Reported measurements

Task: give the experimental result for Ge8Pd21 (I41/a, Pt8Al21 type).
Answer: density 10.92 g/cm³